Task: give the experimental result for OsS2 (298 K).
Answer: formation enthalpy -35 kcal/mol

Task: give the experimental result for (CdSO4)3(H2O)8.
Answer: formation enthalpy -1240 kcal/mol

Task: give the experimental result for Co3O4 (Fd-3m, spinel, 298 K).
Answer: formation enthalpy -210 kcal/mol

Q: What formation enthalpy has been measured for LiClO4(H2O)1 (298 K)?
A: -167 kcal/mol.

Q: What formation enthalpy has been measured for LiH (298 K)?
A: -22 kcal/mol.

Task: give the experimental result for W5Si3 (298 K).
Answer: formation enthalpy -32 kcal/mol

Q: What formation enthalpy has been measured for SrO (NaCl type)?
A: -141 kcal/mol.

Q: What formation enthalpy has been measured for NaAlSi2O6 (dehydrated analcite, 298 K)?
A: -714 kcal/mol.